Values from experiment

Eu(OH)3 (298 K) by measurement -> standard entropy 119.9 J/(mol K)